Experimental results

Pb (self-diffusion, for Pb) was studied experimentally, and its diffusion prefactor D0 equals 0.89 cm²/s.
Si (for Sn, 1373 to 1473 K) was studied experimentally, and its diffusion prefactor D0 equals 0.054 cm²/s.
Si (apparent diffusivity, from decay of electrically active substitutional Ni, for Ni) was studied experimentally, and its diffusion prefactor D0 equals 0.013 cm²/s.
As measured, Fe (γ, for Fe) is found to have a diffusion prefactor D0 of 1.3 cm²/s.